Experimental results

compound & method & quadrupole splitting [mm/s] \\
\hline
Fe2O3 (powder, hematite, magnetic sextet, in airborne particles, for Fe, 298 K) & experiment & 0.21 \\